Experimental results

[experimental] PbF2 (Fm-3m, CaF2 type, 298 K): elastic constant C12 = 44 GPa
[experimental] RbBr (260 K): elastic constant C12 = 4.82 GPa
[experimental] Ti0.7263Nb0.2041Ta0.0349Zr0.0346 (Im-3m, β (bcc), composition converted from wt%): elastic constant C12 = 102.1 GPa
[experimental] Al2O3 (R-3c, corundum): elastic constant C12 = 163 GPa
[experimental] (ZrO2)0.8792(Y2O3)0.1208 (cubic, 973 K): elastic constant C12 = 86.8 GPa
[experimental] NbSe2: elastic constant C12 = 14 GPa
[experimental] KBr (298 K): elastic constant C12 = 5 GPa
[experimental] ZnO (P63mc, wurtzite): elastic constant C12 = 118 GPa
[experimental] RbBr (fcc, isothermal, converted from adiabatic, 300 K): elastic constant C12 = 4.36 GPa
[experimental] TiN (film, cubic, epitaxial single-crystal film on MgO(001), 1.2 um thick): elastic constant C12 = 153 GPa
[experimental] GdAlO3 (orthorhombic perovskite, orthorhombic axes, Pbnm setting): elastic constant C12 = 124 GPa
[experimental] RbMnF3 (adiabatic, 298 K): elastic constant C12 = 42.1 GPa